{"formula": "MgSiO3 (clinoenstatite, 298.15 K)", "source": "experimental", "standard entropy [J/(mol K)]": 67.8}
{"formula": "AlCl3 (298 K)", "source": "experimental", "standard entropy [J/(mol K)]": 109}
{"formula": "Bi (trigonal, 298 K)", "source": "experimental", "standard entropy [J/(mol K)]": 56.9}
{"formula": "MgS (niningerite, 298.15 K)", "source": "experimental", "standard entropy [J/(mol K)]": 50.33}
{"formula": "CaS (298 K)", "source": "experimental", "standard entropy [J/(mol K)]": 56.6}
{"formula": "SiO2 (298 K)", "source": "experimental", "standard entropy [J/(mol K)]": 41.8}
{"formula": "MgWO4 (298 K)", "source": "experimental", "standard entropy [J/(mol K)]": 100.9}
{"formula": "CoI2 (298 K)", "source": "experimental", "standard entropy [J/(mol K)]": 153.1}
{"formula": "MoO3 (298 K)", "source": "experimental", "standard entropy [J/(mol K)]": 77.8}
{"formula": "GeSe2 (298.15 K)", "source": "experimental", "standard entropy [J/(mol K)]": 115.4}
{"formula": "VBr3", "source": "experimental", "standard entropy [J/(mol K)]": 142}
{"formula": "Na4SiO4 (298 K)", "source": "experimental", "standard entropy [J/(mol K)]": 195.8}